Gd by measurement -> magnetic order ferromagnetic
LiTbF4 (scheelite) by measurement -> magnetic order ferromagnetic
Fe (Fm-3m, γ (fcc), γ-iron precipitates in copper) by measurement -> magnetic order antiferromagnetic
Mn2VO(PO4)2(H2O) by measurement -> magnetic order antiferromagnetic
Sc2FeIr5B2 (metamagnetic) by measurement -> magnetic order antiferromagnetic
CeIn3 (ambient pressure) by measurement -> magnetic order antiferromagnetic
Sm0.5Ca0.5MnO3 (perovskite, zero field) by measurement -> magnetic order antiferromagnetic
Fe0.69Ga1.37O3 (amorphous, film) by measurement -> magnetic order ferromagnetic
Co3O4 (Fd-3m, spinel, bulk) by measurement -> magnetic order antiferromagnetic
Mn0.95Mg0.05PS3 by measurement -> magnetic order antiferromagnetic
NaFe4Sb12 (filled skutterudite, weak itinerant) by measurement -> magnetic order ferromagnetic
UGe2 (orthorhombic) by measurement -> magnetic order ferromagnetic
Ba2FeReO6 (ordered perovskite) by measurement -> magnetic order ferrimagnetic
Sm2Fe17N3 (R-3m, rhombohedral, Th2Zn17 type) by measurement -> magnetic order ferromagnetic
V2O3 (monoclinic, below the 150 K transition) by measurement -> magnetic order antiferromagnetic
Mn0.9Li0.1Se by measurement -> magnetic order antiferromagnetic
BaCuO2.1 (body-centered cubic, He-annealed, oxygen excess 0.1±0.1; part of the Cu spins stay paramagnetic to 2 K) by measurement -> magnetic order antiferromagnetic
DyRh2Si2 (4.2 K) by measurement -> magnetic order antiferromagnetic
BaFeF4 (BaMnF4 type) by measurement -> magnetic order antiferromagnetic
Co (Im-3m, film, bcc, ultrathin film, 1.5 to 20 monolayers, on icosahedral Al-Pd-Mn) by measurement -> magnetic order ferromagnetic
HoMnO3 (orthorhombic, collinear E-type) by measurement -> magnetic order antiferromagnetic
La0.7Sr0.3Mn0.9Ti0.1O3 (R-3c, polycrystal) by measurement -> magnetic order ferromagnetic
Mn2As (P4/nmm, tetragonal) by measurement -> magnetic order antiferromagnetic
RbMnCl3(H2O)2 (α) by measurement -> magnetic order antiferromagnetic
MnTe (F-43m, zinc blende) by measurement -> magnetic order antiferromagnetic
Mn3Pt (cubic, noncollinear) by measurement -> magnetic order antiferromagnetic
Fe80P13C7 (amorphous, melt-quenched metallic glass) by measurement -> magnetic order ferromagnetic
Er2Fe14BH3.7 by measurement -> magnetic order ferrimagnetic
Cr1.95Fe0.05Al by measurement -> magnetic order antiferromagnetic
LaMnO3 (alternately aligned ferromagnetic planes) by measurement -> magnetic order antiferromagnetic
Gd4.5Pr0.5Si3.2Sn0.8 (Pnma, polycrystal, Gd5Si4 type orthorhombic, observed just below Curie temperature; minor GdSi-type phase present) by measurement -> magnetic order ferromagnetic
Fe2(SO4)3 (monoclinic) by measurement -> magnetic order antiferromagnetic